- Mg1.6Mn0.4SiO4 (olivine, Mn-Mg interdiffusion, for Mn, along c, 1473 K): diffusion coefficient (experimental) 1.4e-11 cm²/s
- Ti (zero magnetic field, for Ni, 1115.6 K): diffusion coefficient (experimental) 1.14e-08 cm²/s
- Cu0.72Zn0.28 (α, partial (intrinsic) chemical diffusion coefficient, for Cu, 1163 K): diffusion coefficient (experimental) 1.2e-08 cm²/s
- Cu (for Mn, 1342.4 K): diffusion coefficient (experimental) 1.49e-08 cm²/s
- Ag0.917Zn0.083 (for Zn, 1073 K): diffusion coefficient (experimental) 7e-09 cm²/s
- Cu0.971In0.029 (intrinsic diffusion coefficient, for Cu, 1089 K): diffusion coefficient (experimental) 5.4e-10 cm²/s
- Ge (trace concentration, for Zn, 1173 K): diffusion coefficient (experimental) 1e-11 cm²/s
- Si (for O, 1373 K): diffusion coefficient (experimental) 9e-11 cm²/s
- Si (for Mn, 1429 K): diffusion coefficient (experimental) 4e-06 cm²/s
- Cr0.72Fe0.28 (α, interdiffusion, for Cr-Fe, 1523 K): diffusion coefficient (experimental) 7.1e-10 cm²/s
- V (for V, 2106 K): diffusion coefficient (experimental) 3.52e-08 cm²/s
- Al (interdiffusion, 0.5 at.% Si initially, for Si, 738 K): diffusion coefficient (experimental) 3.4e-10 cm²/s
- Ti0.9882Ni0.0118 (Im-3m, β, for Ti, 1333.15 K): diffusion coefficient (experimental) 3.52e-09 cm²/s
- La0.80Sr0.20CoO3 (perovskite, tracer D*, pO2 1 atm, for O, 973 K): diffusion coefficient (experimental) 1.04e-10 cm²/s
- Fe0.97V0.03 (γ, chemical diffusion, for V, 1373 K): diffusion coefficient (experimental) 6.3e-12 cm²/s
- Ti0.9610Mo0.0045Zr0.0345 (Im-3m, bcc, ternary interdiffusion, main coefficient MoMo, Ti as solvent, for Mo, 1373 K): diffusion coefficient (experimental) 1.71e-09 cm²/s